- TiB2 (773 K): linear thermal expansion coefficient (experimental) 8 10⁻⁶/K
- Ag (293 K): linear thermal expansion coefficient (experimental) 18.46 10⁻⁶/K
- Al (573 K): linear thermal expansion coefficient (experimental) 28.4 10⁻⁶/K
- Tb (P63/mmc, α, close-packed hexagonal, along c, 297 K): linear thermal expansion coefficient (experimental) 12.4 10⁻⁶/K
- BN (P63/mmc, hexagonal, along c, 293 K): linear thermal expansion coefficient (experimental) 40.5 10⁻⁶/K
- Cu0.776Mn0.224 (well-annealed alloy, provisional evaluated values, 400 K): linear thermal expansion coefficient (experimental) 20.8 10⁻⁶/K
- LiNbO3 (R3c, congruent composition, along c, 298 K): linear thermal expansion coefficient (experimental) 4.8 10⁻⁶/K
- CeSi (873 to 1173 K): linear thermal expansion coefficient (experimental) 14.5 10⁻⁶/K
- WO3 (orthorhombic, along a, 753 to 953 K): linear thermal expansion coefficient (experimental) 17 10⁻⁶/K
- Ti3SiC2 (along a): linear thermal expansion coefficient (experimental) 8.4 10⁻⁶/K
- FeSiO3 (orthoferrosilite, along c, 297 to 1253 K): linear thermal expansion coefficient (experimental) 16.8 10⁻⁶/K
- BeO (ceramic, 99.5% BeO, 298 to 673 K): linear thermal expansion coefficient (experimental) 7.5 10⁻⁶/K
- La (273 to 373 K): linear thermal expansion coefficient (experimental) 5.1 10⁻⁶/K
- CsCl (123 K): linear thermal expansion coefficient (experimental) 38.2 10⁻⁶/K
- NdBa0.5Sr0.5Co2O5 (P4/mmm, ceramic, tetragonal layered double perovskite, oxygen content 5+delta; includes oxygen loss on heating, 673 to 873 K): linear thermal expansion coefficient (experimental) 25.55 10⁻⁶/K
- ZrB2 (along a, 300 to 1000 K): linear thermal expansion coefficient (experimental) 6.6 10⁻⁶/K
- SiO2 (amorphous, 298 to 1273 K): linear thermal expansion coefficient (experimental) 0.564 10⁻⁶/K
- Al2O3 (ceramic, dense, 100% Al2O3, 298 to 973 K): linear thermal expansion coefficient (experimental) 7.6 10⁻⁶/K
- ZnF2 (P42/mnm, rutile, in the basal plane, 298 K): linear thermal expansion coefficient (experimental) 8.7 10⁻⁶/K
- V3Si (Pm-3n, polycrystal, A15, textured arc-cast sample, strongly anisotropic, 25.75 at.% Si, along perpendicular to casting hearth, 20 K): linear thermal expansion coefficient (experimental) 6 10⁻⁶/K
- HfO2 (ceramic, technical insulator ceramic): linear thermal expansion coefficient (experimental) 6.5 10⁻⁶/K
- Ga (orthorhombic, along b): linear thermal expansion coefficient (experimental) 31 10⁻⁶/K
- CdTe (F-43m, zinc blende): linear thermal expansion coefficient (experimental) 4.5 10⁻⁶/K
- TiC (mean linear, 273 to 1273 K): linear thermal expansion coefficient (experimental) 7.4 10⁻⁶/K